For Ru2Sc, the bandgap is zero.

NbRh is a metal (E_g = 0 eV).

Bi4Rh is metallic, so its bandgap is 0 eV.

CaRh2 has a bandgap of 0 eV. It is a metal.